Values from experiment

According to lab measurements, Al(OH)3 (P21/c, at 589 nm, gibbsite, least principal value) has a refractive index of 1.577.
In the laboratory, CdS (at 10600 nm, hexagonal (6mm), along c) shows a refractive index of 2.3.